Laboratory data

## Al (99.5% pure, 293 K)
Measured results
thermal conductivity: 204 W/(m K)

## Al2SiO5 (sillimanite, 298 K)
Measured results
thermal conductivity: 9.092 W/(m K)

## W (83 K)
Measured results
thermal conductivity: 218 W/(m K)

## C (monolayer, graphene, CVD polycrystalline single layer, supported on PMMA, in the basal plane, 296 K)
Measured results
thermal conductivity: 743 W/(m K)

## LiLuF4 (along c, 101 K)
Measured results
thermal conductivity: 31.3 W/(m K)

## CaO (ceramic, 373 K)
Measured results
thermal conductivity: 16 W/(m K)

## Ag (600 K)
Measured results
thermal conductivity: 412 W/(m K)

## KGd(WO4)2 (undoped host)
Measured results
thermal conductivity: 3.3 W/(m K)